Q: What linear thermal expansion coefficient has been measured for Bi (150 K)?
A: 12 10⁻⁶/K.

Q: What linear thermal expansion coefficient has been measured for Si (773 K)?
A: 4 10⁻⁶/K.